Reported measurements

Researchers measured Co2Y3 and found that its unit cell is a = 12.248 Å, b = 9.389 Å, c = 3.975 Å.
When NaCl (equal to 2d of 200 planes) is measured, the unit cell is a = 5.639 Å.
Researchers measured CaSO4(H2O)2 (gypsum) and found that its unit cell is a = 5.679 Å, b = 15.202 Å, c = 6.522 Å.
When Nd(OH)2Cl (1s monoclinic) is measured, the unit cell is a = 6.189 Å.
Researchers measured MgKP3O9 (P-6c2, benitoite type) and found that its unit cell is a = 6.605 Å, c = 9.772 Å.
Researchers measured La4(Si5.2Ge2.8O18)(TeO3)4 (triclinic) and found that its unit cell is a = 8.15 Å, b = 12.892 Å, c = 14.32 Å.
Researchers measured RbCuFeF6 (Fd-3m, RbNiCrF6 type) and found that its unit cell is a = 10.216 Å.
When LiTh2(V0.25As0.75O4)3 (tetragonal zircon superstructure) is measured, the unit cell is a = 21.54 Å, c = 6.462 Å.
When C (graphite (hexagonal)) is measured, the unit cell is a = 2.462 Å.
When HfN (fcc) is measured, the unit cell is a = 4.52 Å.
Researchers measured Ba(Lu0.5Pa0.5)O3 (perovskite, (NH4)3FeF6 structure) and found that its unit cell is a = 8.666 Å.
When Li1.2(Ni0.15Mn0.55Co0.1)O2 (R-3m, NaFeO2 type) is measured, the unit cell is a = 2.853 Å, c = 14.234 Å.
When MgFe2O4 (Fd-3m, spinel) is measured, the unit cell is a = 8.389 Å.
When NbO2 (tetragonal, superstructure cell of rutile type) is measured, the unit cell is a = 13.71 Å, c = 5.985 Å.
Researchers measured Ir4Ge5 (tetragonal) and found that its unit cell is a = 5.64 Å, c = 18.24 Å.
Researchers measured Y0.56Yb0.44NiO3 (powder, monoclinic perovskite, 295 K) and found that its unit cell is a = 5.156 Å, b = 5.51 Å, c = 7.388 Å.